compound	unit cell (experimental)
MnS (Fm-3m, NaCl type (B1), 130 K)	a = 5.192 Å
Ni2MnSb (Fm-3m, L2_1)	a = 6 Å
Ca2ZnSi2O7 (melilite type, tetragonal)	a = 7.87 Å, c = 5.01 Å
IrSi (MnP type)	a = 5.558 Å, b = 3.211 Å, c = 6.273 Å
YbGa2Se4 (orthorhombic, subcell)	a = 10.56 Å, b = 10.7 Å, c = 6.17 Å
BaAl2O4 (nepheline type)	a = 5.224 Å, c = 8.792 Å
La3Ni2Ga2 (La3Ni2Ga2 type)	a = 5.746 Å, b = 8.21 Å, c = 13.478 Å
YBa2Cu2.75Ni0.25O7	a = 3.819 Å, b = 3.886 Å, c = 11.657 Å
YCo5	a = 4.937 Å, c = 3.978 Å
WO3 (monoclinic (low-temperature), phase stable below -40 C)	a = 5.27 Å, b = 5.16 Å, c = 7.67 Å
CaC2O4(H2O) (whewellite, high-temperature basic structure, 328 K)	a = 9.978 Å, b = 7.295 Å, c = 6.292 Å
GeI2 (P-3m1, CdI2 type)	c = 6.837 Å
Y2Fe17N2.6 (P63/mmc, Th2Ni17 type)	a = 8.65 Å, c = 8.44 Å
LaMg3 (Fm-3m, powder, BiF3 type)	a = 7.468 Å
I2 (A14 (orthorhombic))	a = 4.774 Å, b = 7.25 Å, c = 9.772 Å
TiTe2 (P-3m1, CdI2 type (C6))	a = 3.77 Å, c = 6.51 Å
Yb2(OH)5NO3(H2O)	a = 33.866 Å, b = 3.731 Å, c = 5.942 Å
CuMnO2 (crednerite)	a = 5.53 Å, b = 2.884 Å, c = 5.898 Å
Na1.89Ag0.11BP2O7(OH) (orthorhombic)	a = 6.84 Å, b = 20.865 Å, c = 13.189 Å
MnFe2O4 (Fd-3m, spinel)	a = 8.457 Å
Cu26Nb2Ge5.5S32 (cubic, as-prepared, nominal composition)	a = 10.634 Å
Dy(OH)2Cl (1s monoclinic)	c = 6.626 Å
FeRhCu0.0833 (Pm-3m, CsCl-type)	a = 2.989 Å
GdZn3 (powder, YZn3 type)	a = 6.718 Å, b = 4.439 Å, c = 10.158 Å
B6C1.28O0.31 (R-3m, α-rhombohedral boron type)	a = 5.582 Å, c = 12.135 Å
Co (film, bcc, grown by molecular beam epitaxy on GaAs)	a = 2.827 Å
PbVO3 (P4mm, powder, tetragonal perovskite)	a = 3.804 Å, c = 4.677 Å
CrMoN2 (layered hexagonal)	a = 2.85 Å, c = 15.63 Å
K3WOS3Cl	a = 12.507 Å, b = 6.317 Å, c = 12.371 Å
Ba4(BN2)2O (orthorhombic)	a = 15.753 Å, b = 7.291 Å, c = 7.319 Å
NdBa0.5Ca0.25Sr0.25Co2O5.58 (P4/mmm, powder, tetragonal double perovskite, 298 K)	a = 3.83 Å, c = 7.668 Å
BaZn(SCN)4(H2O)7 (tetragonal)	a = 18.947 Å, c = 10.324 Å